Experimental results

- SrMg2 (P63/mmc, MgZn2 type (C14), 298 K): formation enthalpy (measured) -21 kJ/mol
- SrTiO3 (cubic): formation enthalpy (measured) -1680 kJ/mol
- TaC (298 K): formation enthalpy (measured) -143 kJ/mol
- (Co(NH3)4Cl2)Cl (trans isomer): formation enthalpy (measured) -877 kJ/mol
- FeS (troilite, 298 K): formation enthalpy (measured) -102 kJ/mol
- MgBr2 (298 K): formation enthalpy (measured) -519 kJ/mol
- MgO (microcrystalline, 298 K): formation enthalpy (measured) -598 kJ/mol
- NaO2 (298 K): formation enthalpy (measured) -260 kJ/mol